Experimental results

Task: give the experimental result for ZnO (P63mc, at 399.92 nm, wurtzite, near absorption edge, along c, 4.2 K).
Answer: refractive index 2.237

Q: What refractive index has been measured for Se (at 3390 nm, trigonal, in the basal plane, 296 K)?
A: 2.65.